Laboratory data

By experiment, one obtains for Ti (293 K) a linear thermal expansion coefficient of 8.4 10⁻⁶/K.
Measurements on LaNbO4 (C2/c, fergusonite, Mg-doped, 298 to 763 K) yield a linear thermal expansion coefficient of 12 10⁻⁶/K.